{"formula": "Gd82Rh18 (amorphous, melt-spun ribbon)", "source": "experimental", "magnetic order": "ferromagnetic"}
{"formula": "DyRhO3 (orthorhombic)", "source": "experimental", "magnetic order": "antiferromagnetic"}
{"formula": "TbMnO3 (film, perovskite, epitaxial (001) film on SrTiO3, ferromagnetic domain walls)", "source": "experimental", "magnetic order": "antiferromagnetic"}
{"formula": "SrFe12O19 (hexaferrite)", "source": "experimental", "magnetic order": "ferrimagnetic"}
{"formula": "MgV2O4 (spinel)", "source": "experimental", "magnetic order": "antiferromagnetic"}
{"formula": "Fe2O3 (α, below Morin transition near 260 K)", "source": "experimental", "magnetic order": "antiferromagnetic"}
{"formula": "BaCoFe17O27 (W-type)", "source": "experimental", "magnetic order": "ferrimagnetic"}
{"formula": "Sr2FeMoO6 (perovskite, 298 K)", "source": "experimental", "magnetic order": "ferrimagnetic"}